Experimental results

Experiment gives Fe0.92Zn0.08 (α, chemical diffusion, paramagnetic region, for Zn, 1072 to 1169 K) a diffusion prefactor D0 of 6.2 cm²/s. Experiments find that CsCl (for Xe, 740 to 920 K) has a diffusion prefactor D0 of 0.1 cm²/s. Experiments find that Si (listed as H2, for H) has a diffusion prefactor D0 of 0.0094 cm²/s. Experiment gives Fe (Im-3m, α, bcc, ferromagnetic range, for Cu) a diffusion prefactor D0 of 0.47 cm²/s. Experiments find that Nb (Im-3m, bcc, above 270 K, for H) has a diffusion prefactor D0 of 0.0005 cm²/s. Experiments find that Ag (Fm-3m, fcc, for H) has a diffusion prefactor D0 of 0.0028 cm²/s. Experiments find that KAlSi3O8 (K-feldspar, for Pb) has a diffusion prefactor D0 of 0.18 cm²/s. Experiment gives Fe0.97Sb0.03 (chemical interdiffusion, for Sb, 1053 to 1223 K) a diffusion prefactor D0 of 93 cm²/s. Experiments find that Pb (for Cu, 498 to 598 K) has a diffusion prefactor D0 of 0.0079 cm²/s. Experiments find that SiO2 (amorphous, for As) has a diffusion prefactor D0 of 248 cm²/s. Experiments find that Fe0.34Co0.66 (for Co, 903 to 1153 K) has a diffusion prefactor D0 of 0.006 cm²/s. Experiment gives CdTe (p-type, below 923 K, for O) a diffusion prefactor D0 of 5.6e-09 cm²/s. Experiment gives Cd (hcp, for Cd, in the basal plane) a diffusion prefactor D0 of 0.18 cm²/s. Experiments find that Si (intrinsic, D normalised by p/ni, for B, 883 to 1083 K) has a diffusion prefactor D0 of 2 cm²/s. Experiments find that Ti (P63/mmc, α, dilute, for N, 1173 to 1843 K) has a diffusion prefactor D0 of 0.012 cm²/s. Experiments find that Ni0.95Sn0.05 (polycrystal, chemical interdiffusion, for Sn, 1223 to 1473 K) has a diffusion prefactor D0 of 2.5 cm²/s. Experiments find that Ti (polycrystal, for Ti, 1223 to 1784 K) has a diffusion prefactor D0 of 0.00045 cm²/s. Experiments find that Cu0.714Ni0.286 (polycrystal, for Zn, 1143 to 1353 K) has a diffusion prefactor D0 of 1.4 cm²/s. Experiments find that Fe (γ, for Ni) has a diffusion prefactor D0 of 2.6 cm²/s. Experiments find that CaTiSiO5 (titanite, 3He, for He) has a diffusion prefactor D0 of 135 cm²/s. Experiments find that Si (unstrained, for Ge) has a diffusion prefactor D0 of 2500 cm²/s. Experiments find that Cu0.52Zn0.48 (β, ordered, chemical interdiffusion coefficient, for Zn, 591 to 720 K) has a diffusion prefactor D0 of 1440 cm²/s. Experiments find that Sn (β, for Sn, 433 to 499 K) has a diffusion prefactor D0 of 11 cm²/s. Experiment gives Fe (annealed iron, above about 200 C, for H) a diffusion prefactor D0 of 0.0014 cm²/s. Experiment gives Ti (Im-3m, β, above about 1200 C, for Co) a diffusion prefactor D0 of 16 cm²/s. Experiment gives GaAs (Ga2Se3 layer formed, for Se) a diffusion prefactor D0 of 3000 cm²/s. Experiments find that Pd (fcc, self-diffusion, for Pd) has a diffusion prefactor D0 of 0.21 cm²/s. Experiment gives Si (intrinsic, neutral vacancy term, for P) a diffusion prefactor D0 of 3.9 cm²/s. Experiment gives Zn (P63/mmc, hcp, for Zn, in the basal plane, 513 to 691 K) a diffusion prefactor D0 of 0.18 cm²/s. Experiments find that Re (P63/mmc, hcp, for N) has a diffusion prefactor D0 of 0.14 cm²/s. Experiment gives Al (for Co, 695 to 927 K) a diffusion prefactor D0 of 464 cm²/s. Experiments find that Al (for H, 728 to 863 K) has a diffusion prefactor D0 of 0.21 cm²/s.